Task: give the experimental result for Sr0.75Ba0.25Nb2O6 (at 633 nm, rc, unclamped).
Answer: Pockels coefficient 1410 pm/V

Q: What Pockels coefficient has been measured for LiTaO3 (r33, clamped)?
A: 30 pm/V.